Laboratory data

By experiment, one obtains for KCl a Schottky defect formation energy of 55 kcal/mol.